| compound | resistivity [μΩ cm], lab-measured |
|---|---|
| Au (fcc, 273 K) | 2.05 |
| Au (1173 K) | 11.8 |
| Ni (77 K) | 0.69 |
| Cu (293 K) | 1.786 |
| Cu (ideal, residual resistivity subtracted, 295 K) | 1.7 |
| C (graphite, approximate conductivity along the layers, in the basal plane) | 40 |
| MoSi2 (film, typical polycrystalline film, 100-300 nm thick) | 100 |
| Fe0.894Cr0.100Mo0.006 (polycrystal, bcc, normalized and tempered at 1030 K, 300 K) | 38.92 |
| Rh (near 273 K (temperature printed as 237 K)) | 4.35 |
| Pd0.454Co0.546 (film, electrodeposited from pyrophosphate bath) | 61 |
| NpPt3 (P63/mmc, polycrystal, TiNi3 type, textured sample, possibly favouring c-axis component, 298 K) | 80 |
| Ga (orthorhombic, along b, 298 K) | 8 |
| Ta (90 K) | 3.5 |
| TiB2 (298 K) | 6.4 |
| Cu0.284Ni0.716 (polycrystal, 293 K) | 41.79 |
| Pd0.6Ag0.4 (293 K) | 42 |
| Nb (Im-3m, bcc, 293 K) | 14.1 |
| Ir (Fm-3m, fcc, ideal resistivity, impurity part subtracted, 273.15 K) | 4.74 |
| W (Im-3m, bcc, 296 K) | 5.3 |
| Al (film, sputtered) | 2.7 |
| Fe0.813Al0.187 (293 K) | 100 |
| Co (hexagonal, 298 K) | 6.24 |
| TiB2 (P6/mmm, ceramic, >95% dense, 1573 K) | 68 |
| Co (P63/mmc, hcp, in the basal plane, 298 K) | 5.544 |